- ZnO (infrared value, clamped): static permittivity (measured) 8.2
- Ca(Pr0.5Nb0.5)O3 (ceramic, perovskite, microwave frequency): static permittivity (measured) 24
- (NH4)2BeF4 (along a, 298 K): static permittivity (measured) 9
- ZnTe: static permittivity (measured) 9.7
- HfO2 (film, at 10 kHz, 3-10 nm ALD films grown with O3 on Ge): static permittivity (measured) 17
- LiNbO3 (along a): static permittivity (measured) 44.3
- Se (crystalline, extrapolated from optical measurements, in the basal plane): static permittivity (measured) 7.4
- KAlSi3O8 (orthoclase, var. adularia, at radio frequencies, along a): static permittivity (measured) 5.55
- MgO (ceramic, at 8.5 GHz, density 3.30 g/cm3): static permittivity (measured) 9.72
- CaF2 (hundreds of MHz to tens of GHz): static permittivity (measured) 6.5
- BaTiO3 (tetragonal, approximate, around room temperature, along a): static permittivity (measured) 4000
- AgCl (at 10 kHz, 293 K): static permittivity (measured) 11.2